Cr (atomisation enthalpy) by measurement -> cohesive energy 398 kJ/mol
Cu (enthalpy of atomization) by measurement -> cohesive energy 339 kJ/mol
Ca (atomisation enthalpy at 298 K from standard-state element, 298 K) by measurement -> cohesive energy 177.8 kJ/mol
KMnO4 (enthalpy of atomisation at 298 K, 298 K) by measurement -> cohesive energy 2203.8 kJ/mol
Nd (enthalpy of atomisation at 298 K, not 0 K, 298 K) by measurement -> cohesive energy 326.9 kJ/mol
Cd (sublimation enthalpy at 298.15 K, 298 K) by measurement -> cohesive energy 112 kJ/mol
Li (sublimation energy at 25 C, 298 K) by measurement -> cohesive energy 155.1 kJ/mol
Cu (from thermochemical data, at 0 K, 0 K) by measurement -> cohesive energy 339 kJ/mol